Measured properties

Task: give the experimental result for K2MoO(O2)F4(H2O).
Answer: unit cell a = 6.31 Å, b = 6.27 Å, c = 18.17 Å